formula & method & density [g/cm³] \\
\hline
BN (F-43m, cubic) & experiment & 3.491 \\
MgSO4(H2O)7 (epsomite, printed as specific gravity) & experiment & 1.7 \\
LaSmSiO5 (solid solution) & experiment & 6.1 \\
Gd3Br(SiS4)2 (calculated from X-ray cell) & experiment & 4.632 \\
CaMg(AsO4)(OH) (P212121, adelite, natural mineral, specific gravity) & experiment & 3.73 \\
Pt0.7439Ir0.2523Ru0.0038 & experiment & 21.7 \\
CrB2 (P6/mmm, AlB2 type) & experiment & 5.16 \\
Ca2(HPO4)(SO4)(H2O)4 (ardealite, calculated from X-ray cell) & experiment & 2.38 \\
CuN3 (tetragonal, 298 K) & experiment & 3.26 \\
PbSO3 (orthorhombic, X-ray density from lattice parameters) & experiment & 6.42 \\
NiSeO4(H2O)6 & experiment & 2.31 \\
Be (polycrystal, commercially pure grade, up to 1.5% BeO) & experiment & 1.85 \\
YbBr3 (R-3, trigonal) & experiment & 5.117 \\
IrSbS (P213, tolovkite) & experiment & 10.5 \\
Ba12Sn4S23 (monoclinic) & experiment & 4.271 \\
(NH4)2Pb(SO4)2 (rhombohedral, calculated from lattice parameters) & experiment & 3.68 \\
YCo5 (P6/mmm, CaCu5 type) & experiment & 7.6 \\
S (amorphous, 298 K) & experiment & 1.93 \\
Cu5TbTe4 (P6/mmm, hexagonal) & experiment & 6.88 \\
SrCrF4 (I-4c2, X-ray density) & experiment & 4.07 \\
Na2Fe5Si8O22(OH)2 (riebeckite, mineral, specific gravity) & experiment & 3.4 \\
Sn2SI2 (α, monoclinic) & experiment & 5.21 \\
Ca3Al2(SiO4)3 (Ia-3d, grossular, synthetic) & experiment & 3.59 \\
NbS3 (P-1, distorted ZrSe3 type) & experiment & 4.143 \\
MgB2 & experiment & 2.62 \\
Ag2Te & experiment & 8.35 \\
BeAl2O4 (Pnma, chrysoberyl, olivine type (Pmnb), 298 K) & experiment & 3.6997 \\
Al2O3 (whisker) & experiment & 3.97 \\
BaCrO4 (orthorhombic, 298 K) & experiment & 4.5 \\
YbCl3(H2O)6 (specific gravity) & experiment & 2.575 \\
NaNO2 (body-centered orthorhombic, printed as specific gravity, 273 K) & experiment & 2.168 \\
Ni (Fm-3m, fcc, calculated from unit cell) & experiment & 8.91 \\